Reported measurements

compound & method & static permittivity \\
\hline
NdBa2HfO5.5 (Fm-3m, at 1 MHz) & experiment & 26 \\